Experimental results

Measurements on Ca(Cr0.5Mo0.5)O3 (perovskite, orthorhombic) yield a unit cell of a = 5.49 Å, b = 7.7 Å, c = 5.36 Å.
Measurements on CaFeSi2O6 (hedenbergite, 298 K) yield a unit cell of a = 9.85 Å, b = 9.01 Å, c = 5.26 Å.
Measurements on MnSb2O4 (P42/mbc, Pb3O4 type) yield a unit cell of a = 8.72 Å.
Measurements on EuBa2Cu3O6.85 (powder, 293 K) yield a unit cell of a = 3.852 Å, b = 3.906 Å, c = 11.737 Å.